{"formula": "InSb (F-43m, zinc blende, for In-Sb)", "source": "measured", "bond length [Å]": 2.8}
{"formula": "LiCl (Fm-3m, NaCl type (B1), for Li-Cl)", "source": "measured", "bond length [Å]": 2.6}
{"formula": "K4OBr2 (I4/mmm, anti-K2NiF4 type, for K-Br)", "source": "measured", "bond length [Å]": 3.3}
{"formula": "GaSb (tetrahedral structure, zinc blende or wurtzite, for Ga-Sb)", "source": "measured", "bond length [Å]": 2.6}
{"formula": "CsMnCl3 (mean metal-anion distance, for Mn-Cl)", "source": "measured", "bond length [Å]": 2.5}
{"formula": "HfSiO4 (I41/amd, zircon, shorter of two R-O distances, for Hf-O)", "source": "measured", "bond length [Å]": 2.1}
{"formula": "UAl8Cu4 (I4/mmm, CeMn4Al8 type, for U-Cu)", "source": "measured", "bond length [Å]": 3.4}
{"formula": "CdS (four-coordinate structure, for Cd-S)", "source": "measured", "bond length [Å]": 2.5}
{"formula": "Cu (for Cu-Cu)", "source": "measured", "bond length [Å]": 2.6}
{"formula": "GaS (β, for Ga-Ga)", "source": "measured", "bond length [Å]": 2.4}
{"formula": "B(OH)3 (P-1, sassolite, O1-H1 bond, H located by x-rays, for O-H)", "source": "measured", "bond length [Å]": 0.96}
{"formula": "NaHSeO4 (O coordinated by 1 metal only, for Se-O)", "source": "measured", "bond length [Å]": 1.6}
{"formula": "KPO2F2 (for P-O)", "source": "measured", "bond length [Å]": 1.5}
{"formula": "KAlSi3O8 (C2/m, sanidine, mean of disordered T1 site, for (Si,Al)-O)", "source": "measured", "bond length [Å]": 1.6}
{"formula": "LiTaO3 (R3c, shorter Ta-O bonds, for Ta-O)", "source": "measured", "bond length [Å]": 1.9}
{"formula": "KNb8O14 (mean, apical (outer) O ligand, for Nb-O)", "source": "measured", "bond length [Å]": 2.2}
{"formula": "KCu(CN)2 (for Cu-C)", "source": "measured", "bond length [Å]": 1.9}
{"formula": "(As2O)(SO4)2 (oxygen shared with sulfate, average, for As-O)", "source": "measured", "bond length [Å]": 1.9}
{"formula": "Dy6C2OI9 (P6/m, C2 unit in non-disordered chain, for C-C, 293 K)", "source": "measured", "bond length [Å]": 1.4}
{"formula": "Ba9Sc2Si6O24 (average over BaO9 site, Eu-doped phosphor, for Ba-O)", "source": "measured", "bond length [Å]": 2.9}
{"formula": "Na2Cu(CN)3(H2O)3 (for Cu-C)", "source": "measured", "bond length [Å]": 1.9}
{"formula": "NaCrSe2 (for Na-Se)", "source": "measured", "bond length [Å]": 3}
{"formula": "CeCoC2 (monoclinic, for C-C)", "source": "measured", "bond length [Å]": 1.4}
{"formula": "V7S8 (P3221, eliopoulosite, mean for V4 site, natural sample with minor Ni, Fe, for V-S)", "source": "measured", "bond length [Å]": 2.4}
{"formula": "KBr (Fm-3m, NaCl type, for K-Br)", "source": "measured", "bond length [Å]": 3.3}
{"formula": "YNi2 (Fd-3m, C15 Laves, for Y-Y)", "source": "measured", "bond length [Å]": 3.1}
{"formula": "(TaSe4)2I (I422, tetragonal, Ta II site, shortest Ta-Se, for Ta-Se)", "source": "measured", "bond length [Å]": 2.6}
{"formula": "KNiF3 (perovskite, for K-Ni)", "source": "measured", "bond length [Å]": 3.5}
{"formula": "FeAsS (P21/c, arsenopyrite, for As-S)", "source": "measured", "bond length [Å]": 2.3}
{"formula": "YGe2 (I41/amd, α-ThSi2 type, for Ge-Ge)", "source": "measured", "bond length [Å]": 2.2}
{"formula": "KAuBr4(H2O)2 (P21/c, shortest of four K-O distances, for K-O)", "source": "measured", "bond length [Å]": 2.7}
{"formula": "Fe2Si2O6 (Pbca, orthoferrosilite, mean of 4, SiA site, for Si-O)", "source": "measured", "bond length [Å]": 1.6}